Ba0.99Dy0.01Ti0.99Sc0.01O3 (ceramic) | experimental | ferroelectric Curie temperature 102 °C
LiNbO3 (near-stoichiometric crystal) | experimental | ferroelectric Curie temperature 1193 °C